Experimental results

According to lab measurements, FeS2 (powder, pyrite, in ore sample, for Fe, 300 K) has a quadrupole splitting of 0.52 mm/s.
In the laboratory, BaFe12O19 (hexaferrite, 4f2 site, for Fe, 80 K) shows a quadrupole splitting of 0.23 mm/s.
In the laboratory, FeS2 (pyrite, octahedral Fe2+, for Fe, 298 K) shows a quadrupole splitting of 0.61 mm/s.
In the laboratory, KFe3(SO4)2(OH)6 (jarosite, for Fe) shows a quadrupole splitting of 1.1 mm/s.
In the laboratory, FePO4 (P3121, α, paramagnetic, above Néel temperature, for Fe) shows a quadrupole splitting of 0.62 mm/s.
In the laboratory, Li4.25Ti4.75Fe0.25O12 (powder, spinel, Fe(III) octahedral site, weighted average, for Fe, 298 K) shows a quadrupole splitting of 0.65 mm/s.
In the laboratory, Dy3Fe27.4Cr1.6 (Fe site group 4 of 5, for Fe, 4.2 K) shows a quadrupole splitting of 0.04 mm/s.
In the laboratory, Mg0.914Fe0.076Al1.999O4 (Fd-3m, spinel, tetrahedral Fe2+, major doublet; natural, unannealed, for Fe, 220 K) shows a quadrupole splitting of 0.27 mm/s.